Values from experiment

Mo2N (Fm-3m, γ, cubic defect rock salt) was studied experimentally, and its superconducting temperature equals 5.5 K.
As measured, UPt3 is found to have a superconducting temperature of 0.46 K.
YBa2Cu2.7Co0.3O7.09 (tetragonal 1-2-3, onset) was studied experimentally, and its superconducting temperature equals 22 K.
As measured, Ca0.34Na0.66Fe2As2 (I4/mmm, ThCr2Si2 type) is found to have a superconducting temperature of 33 K.
Tl2Ba2CaCu2O8 (onset) was studied experimentally, and its superconducting temperature equals 116 K.
(Hg0.6Tl0.4)2Ba2Ca3Cu4O12 (I4/mmm, highest Tc) was studied experimentally, and its superconducting temperature equals 114 K.
Tl1.6Hg0.4Ba2Ca2Cu3O10 (tetragonal, slight oxygen excess) was studied experimentally, and its superconducting temperature equals 126 K.
As measured, (La0.925Sr0.075)2Cu0.85Sn0.15O4 is found to have a superconducting temperature of 25 K.